Laboratory data

composition, source, elastic constant C44 [GPa]
"C (Fd-3m, diamond, 296 K)", measured, 577
Au (75 K), measured, 45
"W (cubic, 1473 K)", measured, 145
"Zr (P63/mmc, α, 73 K)", measured, 36
ThRu2Si2 (80 K), measured, 107
"Na (Im-3m, bcc, extrapolated to 4.2 K from 78-195 K data, 4.2 K)", measured, 6.3
"LiTaO3 (constant electric field, 298 K)", measured, 97
"K (Im-3m, bcc, 4.2 K)", measured, 2.9
"Ru (hcp, lowest temperature with data)", measured, 189
"NaI (Fm-3m, NaCl structure, adiabatic, 4.2 K)", measured, 7.8
LiBr (298 K), measured, 19
Al2O3 (298 K), measured, 146
Ag0.9164In0.0836, measured, 45
"SiO2 (α-quartz, 293 K)", measured, 58
NH4H2PO4 (tetragonal), measured, 8.7
"Ni (cubic, 298 K)", measured, 125
"Cr (Im-3m, bcc, 298 K)", measured, 101
"PbTe (altaite, 298 K)", measured, 13
"Dy (P63/mmc, α, hcp, adiabatic, 298 K)", measured, 24
"MgAl2O4 (spinel, 300 K)", measured, 156
"GaAs (adiabatic, 298 K)", measured, 59
"Pb (fcc, 298 K)", measured, 14
Ni (298 K), measured, 124
SiO2 (α-quartz), measured, 57
KF (295 K), measured, 12
"Zr (hexagonal, 293 K)", measured, 32
"KCl (Fm-3m, sylvite)", measured, 6.4
Fe (298 K), measured, 112
"LiIO3 (α, hexagonal, 293 K)", measured, 18
Pr, measured, 14
In (tetragonal), measured, 6.6
"CaCO3 (calcite, 298 K)", measured, 34